Laboratory data

## Rh (2000 K)
Experimental results
thermal conductivity: 112 W/(m K)

## Co (near room temperature)
Experimental results
thermal conductivity: 99.2 W/(m K)

## SiO2 (quartz, in the basal plane, 366 K)
Experimental results
thermal conductivity: 4.96 W/(m K)

## C (Fd-3m, diamond, type 1, 298 K)
Experimental results
thermal conductivity: 900 W/(m K)